Values from experiment

## Co (cubic)
Experimental results
heat of fusion: 16.19 kJ/mol